composition	longitudinal speed of sound (measured) [km/s]
C (Fd-3m, diamond, along [-4 1 10])	17.28
V	6.15
GaAs (acoustic velocity for backward Brillouin scattering)	5.15
ZnO (303 K)	6.37
SiC (293 K)	13
Al2SiO4F2 (topaz, along [001])	9.15
BaSO4 (barite, isotropic polycrystalline average)	4.29
PbMoO4 (Hill average from single-crystal elastic constants, 298 K)	3.87
Mg3Al2Si3O12 (Ia-3d, pyrope, Voigt-Reuss-Hill average, 298 K)	8.96
CaMgSi2O6 (diopside, along [010])	7.25
MgAl2O4 (Fd-3m, spinel, natural spinel disordered by heat treatment, isotropic average from single-crystal elastic constants, 298 K)	9.794
LiNbO3	7.4
Th (293 K)	2.94
RbCl (Fm-3m, rock salt, Hill average of single-crystal elastic constants, 300 K)	3.068
Cu (298 K)	5
Mn2GeO4 (Pnma, polycrystal, olivine structure, bulk density 4.72 g/cm3)	6.1